Researchers measured Fe2O3 (R-3c, α, Al2O3 type, below the Morin temperature of 260 K) and found that its magnetic order is antiferromagnetic.
Researchers measured Ni3Co (Fm-3m, fcc, atomically disordered) and found that its magnetic order is ferromagnetic.
When TbAgSn (P63/mmc, CaIn2 type) is measured, the magnetic order is antiferromagnetic.
Researchers measured LuMnO3 (perovskite, E-type, with additional alternating spin canting along c) and found that its magnetic order is antiferromagnetic.
When GdCo5 (P6/mmm, CaCu5 type, 298 K) is measured, the magnetic order is ferrimagnetic.
When Mn2VAl (Heusler) is measured, the magnetic order is ferrimagnetic.
When Au2Mn (in low fields) is measured, the magnetic order is antiferromagnetic.
When Fe2O3 (R-3c, hematite, weakly ferromagnetic between Morin temperature 263 K and Neel temperature) is measured, the magnetic order is antiferromagnetic.
When Sc2FeRh5B2 is measured, the magnetic order is ferromagnetic.
Researchers measured Nd0.5Sr0.5MnO3 (Pnma, CE-type, charge-ordered) and found that its magnetic order is antiferromagnetic.
Researchers measured Sr2CuO3 and found that its magnetic order is antiferromagnetic.
When NdBa2Cu3O6.1 is measured, the magnetic order is antiferromagnetic.
Researchers measured CeIn3 (cubic) and found that its magnetic order is antiferromagnetic.
Researchers measured EuSe (Fm-3m, rock salt, low field, below 1.8 K; metamagnetic) and found that its magnetic order is antiferromagnetic.
When Er (at low temperature) is measured, the magnetic order is ferromagnetic.
Researchers measured AgNpO2(SeO3) (β) and found that its magnetic order is ferromagnetic.
When Mn2NiGa is measured, the magnetic order is ferrimagnetic.
Researchers measured La2CoO4 (Cmce, powder, orthorhombic Cmca) and found that its magnetic order is antiferromagnetic.
When ErRh4B4 (Er moments, below 1 K) is measured, the magnetic order is ferromagnetic.
When NdOs4Sb12 (Im-3, filled skutterudite) is measured, the magnetic order is ferromagnetic.
When Mn3O4 (spinel) is measured, the magnetic order is ferrimagnetic.
Researchers measured Yb2O3 and found that its magnetic order is antiferromagnetic.
Researchers measured Cr2Ge2Te6 (atomically thin two-dimensional layers) and found that its magnetic order is ferromagnetic.
Researchers measured CeAgSn (P63/mmc, CaIn2 type) and found that its magnetic order is antiferromagnetic.